Laboratory data

[experimental] (Fe0.65Ni0.35)75P16B6Al3 (amorphous): spin-wave stiffness = 115 meV Å²